Laboratory data

Experiment gives Cr (Im-3m, bcc, standard enthalpy of atomization, 298 K) a cohesive energy of 397 kJ/mol.

Experiment gives Cu (extrapolated to the melting point) a cohesive energy of 327 kJ/mol.

Experiment gives Cs (standard enthalpy of atomization at 298 K, 298 K) a cohesive energy of 78.7 kJ/mol.

Experiment gives W (bcc, enthalpy of sublimation) a cohesive energy of 858.9 kJ/mol.

Experiment gives Tm (enthalpy of atomization) a cohesive energy of 232 kJ/mol.

Experiments find that MnO (298 K) has a cohesive energy of 915.1 kJ/mol.

Experiment gives YN a cohesive energy of 1197 kJ/mol.

Experiment gives Sn (heat of sublimation at 25 C, 298 K) a cohesive energy of 302.3 kJ/mol.

Experiments find that Nd (heat of sublimation at 25 C, 298 K) has a cohesive energy of 323.6 kJ/mol.

Experiments find that Al (standard enthalpy of atomization at 298 K, 298 K) has a cohesive energy of 330 kJ/mol.

Experiments find that Ir (fcc) has a cohesive energy of 670 kJ/mol.

Experiments find that Ni (enthalpy of atomization from standard state, 298 K) has a cohesive energy of 431 kJ/mol.

Experiments find that Ce (atomization enthalpy of standard state, 298 K) has a cohesive energy of 423 kJ/mol.

Experiment gives Ni (atomisation enthalpy at 298.15 K, 298 K) a cohesive energy of 429.7 kJ/mol.

Experiments find that Fe (standard enthalpy of atomization at 298 K, 298 K) has a cohesive energy of 417.1 kJ/mol.

Experiment gives Pd (fcc, heat of sublimation) a cohesive energy of 378.2 kJ/mol.